Laboratory data

Task: give the experimental result for SiO2 (quartz, mean value).
Answer: birefringence 0.009